Values from experiment

formula & method & Debye temperature [K] \\
\hline
Mo0.240Re0.204Ru0.299Pd0.117Pt0.140 (P63/mmc, hcp, calorimetric) & experiment & 411 \\
Pb (cubic) & experiment & 96 \\
VO2 (calorimetric, 150 to 300 K) & experiment & 750 \\
Ir (from specific heat at T near half the Debye temperature, calorimetric) & experiment & 290 \\
Be (calorimetric) & experiment & 1481 \\
NaF (near 0 K, from T^3 law, calorimetric) & experiment & 492 \\
Tb (limiting value at 0 K; ultrasonic or calorimetric, not stated which) & experiment & 177 \\
Kr (solid, from heat capacity near T = half theta, calorimetric) & experiment & 60 \\
Sn (white, calorimetric) & experiment & 189 \\
Al (Fm-3m, fcc, calorimetric, 0 K) & experiment & 423 \\
Zn (limit as T approaches 0 K) & experiment & 327 \\
C (diamond, calorimetric) & experiment & 1890 \\
V5Si3 (film, from parallel-resistor fit to resistivity curve, resistivity) & experiment & 345 \\
NbN0.73C0.17 (Fm-3m, B1, computed per mole of metal atoms only, calorimetric) & experiment & 347 \\
Mg2SiO4 (elastic, 1700 K) & experiment & 668 \\
Mg1.8Fe0.2SiO4 (olivine, derived from measured elastic moduli at T, elastic, 700 K) & experiment & 706 \\